## KAgF4 (I4/mcm, powder, KBrF4 type)
Measured results
unit cell: a = 5.9 Å, c = 11.15 Å

## TiB2 (P6/mmm, AlB2 type)
Measured results
unit cell: a = 3.02 Å, c = 3.23 Å

## Cs3Rh(NO2)6 (J2_1 or related)
Measured results
unit cell: a = 11.32 Å

## CaTiO3 (orthorhombic perovskite)
Measured results
unit cell: a = 5.38 Å, b = 7.65 Å, c = 5.45 Å

## RuTi (Pm-3m, B2)
Measured results
unit cell: a = 3.07 Å

## ZnO (film, hexagonal)
Measured results
unit cell: a = 3.26 Å, c = 5.2 Å

## RhSbS (pyrite type, ordered, 298 K)
Measured results
unit cell: a = 6.03 Å

## PbPd3 (Pm-3m, ordered Cu3Au type)
Measured results
unit cell: a = 4.02 Å

## Pb6Ca4(PO4)6(OH)2 (P63/m, apatite)
Measured results
unit cell: a = 9.69 Å, c = 7.13 Å

## Ti(HPO4)2(H2O) (powder, α)
Measured results
unit cell: a = 8.63 Å, b = 5.01 Å, c = 16.19 Å

## Ce2O3 (P321, trigonal, La2O3 type)
Measured results
unit cell: a = 3.88 Å, c = 6.06 Å

## CaCrO4(H2O)
Measured results
unit cell: a = 7.99 Å, b = 12.77 Å, c = 8.11 Å

## U (β, tetragonal)
Measured results
unit cell: a = 10.76 Å, c = 5.65 Å

## RbLi2Be2F7 (monoclinic cell)
Measured results
unit cell: a = 12.38 Å, b = 4.95 Å, c = 10.05 Å

## U2Cr3Si (P63/mmc, MgZn2 type)
Measured results
unit cell: a = 5.12 Å, c = 8.27 Å

## PbVS3 (monoclinic, nominal formula of misfit layer compound)
Measured results
unit cell: a = 5.72 Å, b = 5.76 Å, c = 23.92 Å